- SiO (at 600 nm): refractive index (experimental) 1.95
- UO2SO4(H2O)3 (at 589 nm, least principal value): refractive index (experimental) 1.574
- SrTiO3 (at 589 nm, isometric): refractive index (experimental) 2.41
- SiO2 (at 7000 nm, quartz): refractive index (experimental) 1.167